Experiment gives Ni0.947W0.053 (polycrystal, for Ni, 1369 to 1668 K) an activation energy of diffusion of 337.5 kJ/mol.

Experiments find that Ag0.9457Ge0.0543 (polycrystal, for Ag, 973 to 1123 K) has an activation energy of diffusion of 185.1 kJ/mol.